Experimental results

| composition | density [g/cm³], experimental |
|---|---|
| Fe (whiskers) | 7.84 |
| Cs2Sn2O3 (Pnma, orthorhombic) | 4.84 |
| AgGaGe4Se10 (orthorhombic) | 4.7589 |
| TiO2 | 4.17 |
| Pb2P2S6 (monoclinic) | 4.66 |
| V2AlC (211 MAX phase, theoretical density from lattice parameters) | 4.82 |
| Mo2C (β, hexagonal) | 8.9 |
| CaAl2(Si2O7)(OH)2(H2O) (lawsonite) | 3.09 |
| Ca3Fe2(SiO4)3 (garnet) | 3.84 |
| SiC (β cubic, theoretical density) | 3.21 |
| Ag3PO4 (P-43n) | 6.39 |
| Al (technically pure, 298 K) | 2.696 |
| Ca3Cr2(SiO4)3 (uvarovite garnet) | 3.75 |
| Ti3AlCN (polycrystal, hexagonal, experimental density) | 4.5 |
| KAlSi3O8 (orthoclase, specific gravity) | 2.5 |
| S (Fddd, orthorhombic) | 2.04 |